## Fe3O4 (cubic inverse spinel)
Lab-measured results
unit cell: a = 8.39 Å

## Mg2Th (P63/mmc, C36, phase stable at and below 700 C)
Lab-measured results
unit cell: a = 6.086 Å, c = 19.64 Å